Measured properties

Q: What density has been measured for AlB2 (P6/mmm)?
A: 3.172 g/cm³.

Q: What density has been measured for Cs (Im-3m, bcc)?
A: 2 g/cm³.